{"formula": "Al2O3 (R-3c, sapphire, Ti3+-doped laser crystal, 300 K)", "source": "measured", "thermal conductivity [W/(m K)]": 28}
{"formula": "GaAs (film, polycrystalline MBE film 1 um thick on diamond, through-thickness, 298 K)", "source": "measured", "thermal conductivity [W/(m K)]": 14.5}